Values from experiment

Experiments find that RbB3O5 (β) has a unit cell of a = 8.438 Å, b = 8.719 Å, c = 6.24 Å.
Experiments find that ZrO2 (P42/nmc, tetragonal, body-centred tetragonal cell, 1523 K) has a unit cell of a = 3.64 Å.
Experiment gives GeS2 (GeS2(h), monoclinic) a unit cell of c = 11.46 Å.
Experiments find that AgInSe2 (I-42d, powder, chalcopyrite, 301 K) has a unit cell of a = 6.101 Å, c = 11.691 Å.
Experiment gives U2N2P (P-3m1, hexagonal La2O3 type) a unit cell of c = 6.556 Å.
Experiment gives Pa (I4/mmm, bct, 291 K) a unit cell of a = 3.945 Å, c = 3.24 Å.
Experiments find that K2TbO3 (α, cubic) has a unit cell of a = 5.11 Å.
Experiments find that Ba(Dy0.5Nb0.5)O3 ((NH4)3FeF6 type ordered perovskite) has a unit cell of a = 8.437 Å.
Experiments find that SiC (105R) has a unit cell of c = 264.54 Å.
Experiment gives UO (Fm-3m, NaCl type, 298 K) a unit cell of a = 4.92 Å.
Experiment gives MoCl4 (P-31c) a unit cell of a = 6.06 Å, c = 11.67 Å.
Experiments find that Bi2Sr2Ca2Cu3O10 (orthorhombic) has a unit cell of a = 5.4 Å, b = 5.41 Å, c = 37.18 Å.
Experiment gives BaH6As4O14 a unit cell of a = 8.496 Å, b = 11.249 Å, c = 5.858 Å.
Experiments find that Gd2Pb(SiS4)2 (powder) has a unit cell of a = 8.863 Å, c = 26.185 Å.
Experiment gives La2O3 (P-3m1, A-type hexagonal, along a) a unit cell of a = 3.945 Å.
Experiment gives SmFe4Co6SiC0.5 (I41/amd, BaCd11 type) a unit cell of a = 9.946 Å, c = 6.434 Å.